Measured properties

ZrP (P63/mmc, β, γ'-MoC type) | measured | unit cell a = 3.68 Å, c = 12.53 Å
Rb10(H2O)20Cd4Te(SnTe4)4 (203 K) | measured | unit cell a = 16.1 Å
Mn (alpha) | measured | unit cell a = 8.89 Å
KAl(BP2O8(OH)) (monoclinic) | measured | unit cell a = 9.26 Å, b = 8.19 Å, c = 9.32 Å
Rb2KC60 (fcc, sample No. 1, nominal composition) | measured | unit cell a = 14.34 Å
Mg3Si2O5(OH)4 (P31m, lizardite) | measured | unit cell a = 5.33 Å, c = 7.26 Å
CaFeSi2O6 (hedenbergite, synthetic end-member) | measured | unit cell a = 9.84 Å, b = 9.03 Å, c = 5.25 Å
CrSi2 (hexagonal) | measured | unit cell a = 4.43 Å, c = 6.36 Å